{"formula": "Y2O3", "source": "measured", "band gap [eV]": 5.6}
{"formula": "Sb2O3", "source": "measured", "band gap [eV]": 4.2}
{"formula": "Ce2S3 (γ, approximate, Ce 4f to 5d transition, red pigment)", "source": "measured", "band gap [eV]": 1.9}
{"formula": "ZnS (P63mc, wurtzite, bulk value)", "source": "measured", "band gap [eV]": 3.9}